Reported measurements

formula & method & magnetic order \\
\hline
CoAl0.1Fe1.9O4 (Fd-3m, spinel) & experiment & ferrimagnetic \\
Fe2CrAl (polycrystal, B2) & experiment & ferromagnetic \\
NdIrSi (P213, ZrOS type) & experiment & ferromagnetic \\
TmTiO3 (perovskite, at low temperature; ferromagnetic below Curie temperature) & experiment & ferrimagnetic \\
CeSb0.51Te0.47 (Fm-3m, rocksalt) & experiment & antiferromagnetic \\
Cr2Ge2Te6 (atomically thin 2D crystal) & experiment & ferromagnetic \\
V7O13 (doped with 1 at.% 57Fe, 4.2 K) & experiment & antiferromagnetic \\
CaIrO3 (Cmcm, post-perovskite) & experiment & antiferromagnetic \\
Mn3Sn & experiment & antiferromagnetic \\
HoVO3 (orthorhombic perovskite) & experiment & antiferromagnetic \\
Mn2Ge0.05Sb0.95 (P4/nmm, Cu2Sb type, below exchange inversion, ferrimagnetic above) & experiment & antiferromagnetic \\
HoRh (Pm-3m) & experiment & antiferromagnetic \\